Lanthanum(III) sulfide ($E_g$ = 2.8 eV) is a semiconductor. Pb3Sb8S15 has a bandgap of 1.6 eV. Thallium monosulfide (TlS) has a bandgap of 0.9 eV. Consider Na6Pb3(PS4)4, which has a bandgap of 2.7 eV.